RbI (Fm-3m, NaCl structure, 800 K) by measurement -> linear thermal expansion coefficient 56.4 10⁻⁶/K
W2B (I4/mcm, CuAl2 type) by measurement -> linear thermal expansion coefficient 6.7 10⁻⁶/K
NpO2 (Fm-3m, fluorite, 293 to 1300 K) by measurement -> linear thermal expansion coefficient 10.8 10⁻⁶/K
Cr (300 K) by measurement -> linear thermal expansion coefficient 5.1 10⁻⁶/K
HgBr (along a, 200 K) by measurement -> linear thermal expansion coefficient 42.8 10⁻⁶/K
ZrN0.77 (93 to 300 K) by measurement -> linear thermal expansion coefficient 4.62 10⁻⁶/K
La2CaB10O19 (along b) by measurement -> linear thermal expansion coefficient 8.387 10⁻⁶/K
Al2O3 (sapphire, in the basal plane, 500 K) by measurement -> linear thermal expansion coefficient 7.4 10⁻⁶/K